Y2C2Cl2 is a metal, with no energy gap.

K2SbF2Cl3 exhibits an energy gap of 4.01 eV.

The energy gap of CsBa2GeS4Cl (3.33 eV) is narrower than that of BaZn(TeO3)Cl2 (4.48 eV).